Measured properties

formula, source, Curie temperature [K]
NiZrF6(H2O)6 (R-3), experimental, 0.16